Reported measurements

Q: What heat capacity has been measured for MgO (macrocrystal, 298 K)?
A: 37.15 J/(mol K).

Q: What heat capacity has been measured for RbBr (298 K)?
A: 51.7 J/(mol K).

Task: give the experimental result for MgV2O6 (295.95 K).
Answer: heat capacity 165.5 J/(mol K)

Q: What heat capacity has been measured for NaOH (293 K)?
A: 59.1 J/(mol K).

Q: What heat capacity has been measured for B (amorphous, 273 to 373 K)?
A: 13.9 J/(mol K).

Task: give the experimental result for ThO2 (fcc, 298 K).
Answer: heat capacity 62.1 J/(mol K)

Q: What heat capacity has been measured for CuS (298 K)?
A: 47.66 J/(mol K).

Q: What heat capacity has been measured for Cu (approximate, building-grade material)?
A: 24.1 J/(mol K).

Q: What heat capacity has been measured for Pb (near room temperature)?
A: 26.7 J/(mol K).

Q: What heat capacity has been measured for C (diamond, type 1, 298 K)?
A: 6.25 J/(mol K).

Task: give the experimental result for KO2 (298 K).
Answer: heat capacity 78 J/(mol K)

Task: give the experimental result for Cu0.581Ni0.419 (293 K).
Answer: heat capacity 25.2 J/(mol K)

Q: What heat capacity has been measured for ScF3 (298.15 K)?
A: 83.7 J/(mol K).

Q: What heat capacity has been measured for NaAlSi3O8 (albite)?
A: 204 J/(mol K).

Q: What heat capacity has been measured for KCl (Fm-3m, NaCl structure, zero-pressure intercept of linear fit, 298 K)?
A: 50.6 J/(mol K).

Q: What heat capacity has been measured for Ce (298 K)?
A: 29 J/(mol K).

Q: What heat capacity has been measured for Be (293 K)?
A: 15.84 J/(mol K).

Task: give the experimental result for Pt (293 K).
Answer: heat capacity 25.8 J/(mol K)

Q: What heat capacity has been measured for Fe2O3?
A: 97.3 J/(mol K).

Task: give the experimental result for NiSO4 (298.15 K).
Answer: heat capacity 97.7 J/(mol K)

Q: What heat capacity has been measured for SnCl2 (orthorhombic, 298 K)?
A: 79 J/(mol K).

Task: give the experimental result for SrWO4 (298 K).
Answer: heat capacity 125.5 J/(mol K)

Q: What heat capacity has been measured for NaCl (298 K)?
A: 50.51 J/(mol K).

Q: What heat capacity has been measured for Fe (mean over temperature range, 293 to 373 K)?
A: 25.7 J/(mol K).